As measured, MgNb2O6 (niobite (columbite) type) is found to have a unit cell of a = 14.18 Å, b = 5.66 Å, c = 5.02 Å.
As measured, NbOCl3 (tetragonal) is found to have a unit cell of a = 10.87 Å, c = 3.96 Å.
(NH4)3ScF6 (tetragonal) was studied experimentally, and its unit cell equals a = 6.49 Å, c = 9.45 Å.
As measured, Nb (Im-3m, bcc) is found to have a unit cell of a = 3.299 Å.
As measured, Gd2Fe17 (R-3m, Th2Zn17 type) is found to have a unit cell of a = 8.497 Å, c = 12.42 Å.
As measured, LaOCl (powder, 301 K) is found to have a unit cell of a = 4.121 Å, c = 6.88 Å.
ZnFe2O4 (Fd-3m, ceramic, spinel, 295 K) was studied experimentally, and its unit cell equals a = 8.45 Å.
KCNO (I4/mcm, tetragonal, fulminate, 298 K) was studied experimentally, and its unit cell equals a = 5.81 Å, c = 7.16 Å.
Mo (vacuum arc-melted, under 0.004% C) was studied experimentally, and its unit cell equals a = 3.142 Å.
As measured, DyAl (DyAl type, oP16) is found to have a unit cell of a = 5.822 Å, b = 11.369 Å, c = 5.604 Å.
Fe2Al3(AlSi5O18) (Fe-indialite, beryl type, hexagonal) was studied experimentally, and its unit cell equals a = 9.86 Å, c = 9.285 Å.
Al2Er3 (P42/mnm) was studied experimentally, and its unit cell equals a = 8.132 Å, c = 7.504 Å.
Ti5O9 (triclinic) was studied experimentally, and its unit cell equals a = 5.57 Å, b = 7.12 Å, c = 8.86 Å.
LaFeO3 (powder, orthorhombic perovskite) was studied experimentally, and its unit cell equals a = 5.563 Å, b = 7.858 Å, c = 5.562 Å.
Cu2FeSnS4 (I-42m, stannite) was studied experimentally, and its unit cell equals a = 5.453 Å, c = 10.747 Å.
HgLi (cP2) was studied experimentally, and its unit cell equals a = 3.3 Å.
As measured, Ir0.802W0.198 (Ir solid solution) is found to have a unit cell of a = 3.85 Å.
As measured, Tl2Ba2CaCu2O8 (Tl-2212, nominal formula, Tl-deficient) is found to have a unit cell of a = 3.853 Å, c = 29.329 Å.
Pd17Se15 (powder, cubic, Rh17S15 type, sample described as Pd1.1Se) was studied experimentally, and its unit cell equals a = 10.604 Å.
As measured, Se (γ-Se8 (monoclinic), P21/c setting, 293 K) is found to have a unit cell of a = 15.018 Å, b = 14.713 Å, c = 8.789 Å.
As measured, (SmS)1.25TiS2 (TiS2 (H) subcell of misfit layer compound, a-unique setting) is found to have a unit cell of a = 3.448 Å, b = 5.821 Å, c = 21.99 Å.
Ti3GeC2 (polycrystal) was studied experimentally, and its unit cell equals a = 3.07 Å, c = 17.76 Å.
As measured, Zn1.2Mn1.6Sn0.2O4 (I41/amd, hausmannite type, tetragonal, body-centred tetragonal cell) is found to have a unit cell of a = 5.787 Å, c = 9.117 Å.
As measured, K0.5Na0.5Ta0.05Nb0.95O3 (ceramic, perovskite, doped with 0.4 mol% Fe) is found to have a unit cell of a = 4.002 Å, b = 3.963 Å, c = 4.017 Å.
As measured, Pb5Sb4S11 (boulangerite, monoclinic 8 A cell) is found to have a unit cell of a = 21.61 Å, b = 23.54 Å, c = 8.08 Å.
(NH4)2Er2UMo12O42(H2O)22 was studied experimentally, and its unit cell equals a = 13.094 Å, b = 13.195 Å, c = 16.846 Å.
TiTe (NiAs-type superlattice, superlattice cell) was studied experimentally, and its unit cell equals c = 12.65 Å.
Co(NH3)6Br2 (Fm-3m, K2PtCl6 type) was studied experimentally, and its unit cell equals a = 10.39 Å.
As measured, HoAl2 is found to have a unit cell of a = 7.81 Å.
As measured, BaMoO3 (perovskite, cubic or pseudocubic perovskite cell) is found to have a unit cell of a = 4.04 Å.
As measured, ZnO (Fm-3m, rocksalt, high-pressure phase, zero-pressure cell) is found to have a unit cell of a = 4.275 Å.
As measured, La1.85Sr0.15CuO4 (powder, minor phase in two-phase sample, composition estimated from lattice parameters) is found to have a unit cell of a = 3.775 Å, c = 13.223 Å.